Measurements on Ag0.68Al0.32 yield a superconducting temperature of 0.12 K.
Measurements on FeSe0.5Te0.5 (film, highest value, compressively strained epitaxial film) yield a superconducting temperature of 21 K.
By experiment, one obtains for Si0.238V0.760La0.002 (Pm-3n, A15) a superconducting temperature of 16.48 K.
Measurements on PdSb2 yield a superconducting temperature of 1.25 K.
Measurements on YBa2Cu3O7 (film, 300 nm film on LaAlO3(100), transition width 1 K) yield a superconducting temperature of 91.8 K.
By experiment, one obtains for CTa (Fm-3m, film, B1) a superconducting temperature of 5.09 K.
By experiment, one obtains for BaFe1.8Co0.2As2 (I4/mmm, ThCr2Si2 type) a superconducting temperature of 22 K.
Measurements on B2Ca0.67Pt3 (B2BaPt3 type (hP12)) yield a superconducting temperature of 1.57 K.
Measurements on LaGe2 (distorted ThSi2 type) yield a superconducting temperature of 1.49 K.
Measurements on ErNi2B2C yield a superconducting temperature of 10.1 K.
Measurements on La1.825Sr0.175CuO4 (ceramic) yield a superconducting temperature of 38 K.
Measurements on CaAu5 (F-43m, AuBe5 type) yield a superconducting temperature of 0.38 K.
By experiment, one obtains for YBa1.5K0.5(Cu0.99Fe0.01)3O6.5 (orthorhombic) a superconducting temperature of 88 K.
By experiment, one obtains for YBa2Cu3O7 (film, oxygen-deficient, deficiency not stated; best spray-deposited films on yttria-stabilised zirconia) a superconducting temperature of 87 K.
By experiment, one obtains for PdH (Fm-3m, NaCl type, approximate, H/Pd about 1) a superconducting temperature of 9 K.
By experiment, one obtains for TlSr2CaCu2O7 (approximate, ideal formula) a superconducting temperature of 50 K.
Measurements on RuW (P63/mmc, A3) yield a superconducting temperature of 7.5 K.
Measurements on Fe0.2Co0.2Ni0.2Rh0.2Ir0.2Zr2 (I4/mcm, CuAl2 type) yield a superconducting temperature of 5.4 K.
Measurements on Bi2Sr2Gd1.64Ce0.36Cu2O10 (P4/nmm) yield a superconducting temperature of 34 K.
By experiment, one obtains for Nb0.2Ti0.8 (arc-melted, water-quenched) a superconducting temperature of 6.5 K.
Measurements on Bi2Sr2Ca0.92Y0.08Cu2O8.16 yield a superconducting temperature of 91 K.
Measurements on Nb3Si yield a superconducting temperature of 19 K.
By experiment, one obtains for Cr72Ru28 (Pm-3n, A15) a superconducting temperature of 3.4 K.
By experiment, one obtains for MnU6 (I4/mcm, D2_c) a superconducting temperature of 2.32 K.
By experiment, one obtains for HoBa2Cu3O7 (zero resistance) a superconducting temperature of 92.2 K.
Measurements on Hg2Ba2Ca2Cu3O10 (Hg-2223, highest reported, optimized doping, nominal oxygen content) yield a superconducting temperature of 45 K.
By experiment, one obtains for Ta (crystalline bulk element, uncharged) a superconducting temperature of 4.47 K.
Measurements on YBa2Cu3O6.88 yield a superconducting temperature of 90 K.
By experiment, one obtains for Pt2Y a superconducting temperature of 1.57 K.
By experiment, one obtains for Ta3Sn (Pm-3n, A15, composition approximate) a superconducting temperature of 8.3 K.
By experiment, one obtains for Ba2Ca3Cu4O8CO3 (film, onset, PLD film) a superconducting temperature of 110 K.
Measurements on Y0.111Mo0.224Nb0.335Hf0.11Zr0.11Ti0.11 (Im-3m, bcc) yield a superconducting temperature of 4.7 K.